Values from experiment

[measured] CdSe (300 K): zone-centre TO phonon = 21 meV
[measured] Ga0.6In0.4As (film, InAs-like mode, 300 K): zone-centre TO phonon = 28 meV